Values from experiment

Experiment gives Li0.4825Co0.035Fe2.4825O4 (ceramic, spinel, at 15 MHz, sintered at 950 C) a static permittivity of 13.6.
Experiments find that CaSiO3 (ceramic, at 10 GHz) has a static permittivity of 8.4.
Experiment gives BiVO4 (ceramic, monoclinic scheelite, at microwave frequency) a static permittivity of 68.
Experiments find that SrO (Fm-3m, cubic) has a static permittivity of 13.3.
Experiments find that PbTiO3 (tetragonal, along polar axis, 300 K) has a static permittivity of 120.
Experiment gives NaCl (at 0.01 MHz, 298 K) a static permittivity of 6.12.
Experiments find that SnTe (Fm-3m, cubic) has a static permittivity of 1770.
Experiments find that SiO2 (eps22, at 94 GHz, along b, 298 K) has a static permittivity of 4.41.
Experiments find that CaTiO3 (ceramic, approximate, with 1% ZrO2 sintering additive) has a static permittivity of 150.
Experiments find that BeO (ceramic, density 2.92 g/cm3) has a static permittivity of 6.93.
Experiment gives Hg0.6Cd0.4Te (300 K) a static permittivity of 15.
Experiments find that BaTiO3 (ceramic, tetragonal perovskite, polarized ceramic, free (unclamped), along polarization, 298 K) has a static permittivity of 1680.
Experiment gives Pb(Zn0.3183Nb0.6367)Ti0.045O3 (constant strain (clamped), along c) a static permittivity of 869.
Experiment gives TiO2 (ceramic, at 1 MHz, weak field, 298 K) a static permittivity of 120.
Experiments find that HfO2 (film, 30.1 nm sputtered at room temperature on 4 nm ALD HfO2) has a static permittivity of 9.4.
Experiments find that KH2PO4 (tetragonal (-42m), along c) has a static permittivity of 21.
Experiments find that Al2O3 (ceramic, 99.5% alumina, microwave substrate) has a static permittivity of 10.1.
Experiments find that Ba2NaNb5O15 (orthorhombic, at 20-100 MHz, along c, 298 K) has a static permittivity of 29.9.
Experiments find that BeAl2O4 (at 1 MHz, average over directions, Cr-doped synthetic crystal) has a static permittivity of 8.93.
Experiment gives BaTiO3 (film, at 1 kHz, evaporated film) a static permittivity of 200.
Experiment gives Pb0.6Ba0.4Nb2O6 (ceramic, poled, along poling axis, constant stress, low signal, 298 K) a static permittivity of 1500.
Experiment gives Ba2La4Ti5O18 (ceramic, microwave frequency) a static permittivity of 46.
Experiment gives PbZr0.45Ti0.55O3 (film, MOCVD film, 300-400 nm thick) a static permittivity of 400.
Experiment gives CaCO3 (aragonite, static, along a) a static permittivity of 9.14.